Q: What refractive index has been measured for CaZnAsO4(OH) (at 589 nm, austinite, least principal value)?
A: 1.759.

Task: give the experimental result for CaAl2Si2O8 (P-1, at 589 nm, anorthite, greatest principal value).
Answer: refractive index 1.59

Task: give the experimental result for Al2Si2O5(OH)4 (at 589 nm, dickite, middle principal value).
Answer: refractive index 1.56

Q: What refractive index has been measured for CaF2 (polycrystal, at 587.6 nm, hot-pressed)?
A: 1.434.

Task: give the experimental result for ThO2 (film, visible).
Answer: refractive index 1.8

Q: What refractive index has been measured for CaBa(CO3)2 (at 589 nm, barytocalcite, natural, minor Sr, middle principal value)?
A: 1.68.

Task: give the experimental result for MgAl2O4 (Fd-3m, at 9.993e+07 nm, spinel, microwave, at 3 GHz).
Answer: refractive index 2.88

Q: What refractive index has been measured for CuInS2 (at 900 nm, in the basal plane)?
A: 2.7907.

Q: What refractive index has been measured for MgF2 (anisotropic crystal)?
A: 1.38.

Task: give the experimental result for CeCO3F (at 589 nm, bastnaesite, natural mineral, Ce partly replaced by other rare earths, along c).
Answer: refractive index 1.815

Task: give the experimental result for Al(OH)3 (P-1, at 589 nm, nordstrandite, middle principal value).
Answer: refractive index 1.583

Q: What refractive index has been measured for Ag2S2O6(H2O)2 (at 656 nm, orthorhombic, greatest principal value)?
A: 1.6601.